According to lab measurements, Cu2Ca2Si3O10(H2O)2 (kinoite) has a unit cell of a = 6.99 Å, b = 12.89 Å, c = 5.654 Å.

In the laboratory, BeNi (Pm-3m, CsCl type (B2)) shows a unit cell of a = 2.626 Å.

In the laboratory, Nd2SeSiO4 shows a unit cell of a = 6.182 Å, b = 7.174 Å, c = 11.024 Å.

According to lab measurements, NbAl3 has a unit cell of a = 3.841 Å, c = 8.641 Å.

In the laboratory, ZnS (F-43m, zincblende) shows a unit cell of a = 5.406 Å.

In the laboratory, GdInAu (P-62m, powder, Fe2P type) shows a unit cell of c = 3.98 Å.

In the laboratory, NdPt0.9Ga3.1 (I4/mmm, BaAl4 type) shows a unit cell of a = 4.269 Å, c = 10.511 Å.

According to lab measurements, YBa2Cu3O7 has a unit cell of a = 3.8 Å, b = 3.88 Å, c = 11.7 Å.